- Ni(SO3NH2)2(H2O)4 (structure presumed hexagonal, Z = 3): unit cell (measured) a = 6.81 Å, c = 16.11 Å
- FeSiO3 (clinoferrosilite, 298 K): unit cell (measured) a = 9.71 Å, b = 9.09 Å, c = 5.23 Å
- FeSb2 (marcasite type): unit cell (measured) a = 3.19 Å
- Rb2CoI4 (Sr2GeS4 type): unit cell (measured) a = 10.38 Å, b = 8.14 Å, c = 7.66 Å